Experimental results

Researchers measured Be (in the basal plane, 123 K) and found that its linear thermal expansion coefficient is 2.8 10⁻⁶/K.

Researchers measured LuPO4 (I41/amd, zircon, average over axes, 298 to 1273 K) and found that its linear thermal expansion coefficient is 6.44 10⁻⁶/K.

When Bi (293 K) is measured, the linear thermal expansion coefficient is 15.7 10⁻⁶/K.

When Nb0.99Zr0.01 (well-annealed alloy, provisional values, 600 K) is measured, the linear thermal expansion coefficient is 7.8 10⁻⁶/K.